Values from experiment

| compound | unit cell, lab-measured |
|---|---|
| Na2ThF6 (δ, hexagonal) | a = 6.14 Å, c = 7.36 Å |
| Hg3Pb16Sb18S46 (marrucciite, monoclinic) | b = 4.11 Å |
| Ni3Sn4 (Ni3Sn4 type) | a = 12.24 Å, b = 4.07 Å, c = 5.22 Å |
| Pb24Ag24Sb72S144 (andorite VI (senandorite)) | a = 13.02 Å, b = 19.18 Å, c = 25.48 Å |
| NdP (Fm-3m, NaCl type) | a = 5.84 Å |
| Tl2Cu3FeSe4 (I4/mmm, bukovite) | a = 3.98 Å, c = 13.7 Å |
| KOH (α, anti-TlI type) | a = 3.95 Å |
| SnTe (Fm-3m, B1) | a = 6.32 Å |
| Dy6MnGe2S14 (hexagonal) | a = 9.82 Å |
| Al2O3 (θ) | a = 5.64 Å, b = 2.92 Å |
| LiNbO3 (R3c, congruent composition, Li-deficient, 298 K) | a = 5.15 Å, c = 13.86 Å |
| NiTi2 (Fd-3m, η) | a = 11.2 Å |
| CuDyPbSe3 (orthorhombic) | a = 10.56 Å, b = 4.06 Å, c = 13.42 Å |
| Ca10(PO4)6(OH)1.9F0.1 (P63/m, apatite) | c = 6.88 Å |
| Be2SiO4 (phenacite, rhombohedral) | a = 12.47 Å, c = 8.25 Å |
| Gd2Fe17 (R-3m, powder, Th2Zn17 type, annealed at 1050 C) | a = 8.54 Å, c = 12.43 Å |
| V (bcc) | a = 3.04 Å |
| TiCu2 (VAu2 type) | c = 4.48 Å |
| Ho2Si2O7 (powder, type D (monoclinic)) | b = 10.84 Å, c = 4.7 Å |
| PdBi (sobolevskite) | a = 4.23 Å, c = 5.69 Å |
| NdCo12B6 (R-3m, SrNi12B6 type, 298 K) | c = 7.47 Å |
| (NH4)2TeO2(OH)4 | a = 8.02 Å, b = 6.57 Å, c = 6.35 Å |
| PbSnS2 (teallite) | a = 11.42 Å, b = 4.09 Å, c = 4.27 Å |
| Yb3Ru4Ge13 (Pm-3n, Pr3Rh4Sn13 type) | a = 8.92 Å |
| AlN (film, cubic (c-AlN), strained film on MgO(100), 80 mJ, grown at 750 C) | a = 3.97 Å |
| Cd2SnO4 (powder) | a = 5.55 Å, b = 9.89 Å, c = 3.19 Å |
| Sm3Sc2Al3O12 (Ia-3d) | a = 12.49 Å |
| Ba2Si3O8 (monoclinic) | c = 13.94 Å |
| FeSbO4 (powder) | a = 4.64 Å, c = 3.07 Å |
| LiFeSi2O6 (powder, clinopyroxene) | a = 9.66 Å, b = 8.66 Å, c = 5.29 Å |
| Er2S2O | a = 8.19 Å, b = 6.83 Å, c = 6.8 Å |
| AlP (cF8) | a = 5.43 Å |